Measured properties

## Cd (γ)
Experimental results
standard entropy: 51.76 J/(mol K)

## Li2C2
Experimental results
standard entropy: 59 J/(mol K)

## K2Al2Si6O16 (298 K)
Experimental results
standard entropy: 439.3 J/(mol K)

## NH4Cl (salammoniac, 298 K)
Experimental results
standard entropy: 94.6 J/(mol K)

## Ga2S3 (298 K)
Experimental results
standard entropy: 139.75 J/(mol K)

## Be (298 K)
Experimental results
standard entropy: 9.55 J/(mol K)

## KMg3AlSi3O10(OH)2 (phlogopite, 298.15 K)
Experimental results
standard entropy: 319.66 J/(mol K)

## CsClO4 (rhomb, 298 K)
Experimental results
standard entropy: 175.3 J/(mol K)

## Ca2MgSi2O7 (298 K)
Experimental results
standard entropy: 209.2 J/(mol K)

## MoO2Cl2 (298 K)
Experimental results
standard entropy: 142.3 J/(mol K)

## CuSO4(H2O)5 (II)
Experimental results
standard entropy: 300.4 J/(mol K)

## Ni0.88Se (298 K)
Experimental results
standard entropy: 67.8 J/(mol K)

## CuFeO2 (298 K)
Experimental results
standard entropy: 88.9 J/(mol K)

## HgS (yellow, 298 K)
Experimental results
standard entropy: 88.3 J/(mol K)

## U3Sb4 (298.15 K)
Experimental results
standard entropy: 349.8 J/(mol K)

## MnS2 (hauserite, 298.15 K)
Experimental results
standard entropy: 99.9 J/(mol K)

## BaCO3 (298 K)
Experimental results
standard entropy: 112 J/(mol K)

## HgS (β)
Experimental results
standard entropy: 88 J/(mol K)

## SrCl2(H2O)1 (298 K)
Experimental results
standard entropy: 172 J/(mol K)

## Hf (P63/mmc, α hexagonal)
Experimental results
standard entropy: 43.6 J/(mol K)

## KCN
Experimental results
standard entropy: 134.32 J/(mol K)

## Eu2O3 (Ia-3, cubic D5_3, 298.15 K)
Experimental results
standard entropy: 140.2 J/(mol K)

## Cr2N
Experimental results
standard entropy: 64.85 J/(mol K)

## Mg (hexagonal)
Experimental results
standard entropy: 33 J/(mol K)